- Li2SO4(H2O) (monoclinic): piezoelectric coefficient d25 (measured) -5 pC/N